Measured properties

## Sn (β, 293 K)
Experimental results
density: 7.3 g/cm³

## Zr(OH)4 (amorphous, 293 K)
Experimental results
density: 3.25 g/cm³

## Fe0.95O (wüstite, 293 K)
Experimental results
density: 5.73 g/cm³

## B6Si
Experimental results
density: 2.47 g/cm³

## Na2CrO4 (Pnna, orthorhombic)
Experimental results
density: 2.71 g/cm³

## CaCl2
Experimental results
density: 2.15 g/cm³

## SiO2 (low cristobalite, theoretical (fully dense))
Experimental results
density: 2.32 g/cm³

## NH4Cl (CsCl type, 293 K)
Experimental results
density: 1.53 g/cm³

## CsV(SO4)2(H2O)12 (cubic alum, 293 K)
Experimental results
density: 2.033 g/cm³

## CaWO4 (tetragonal)
Experimental results
density: 6.1 g/cm³

## BeAl2O4 (chrysoberyl, natural alexandrite, Burma)
Experimental results
density: 3.71 g/cm³

## K3PO4 (298 K)
Experimental results
density: 2.56 g/cm³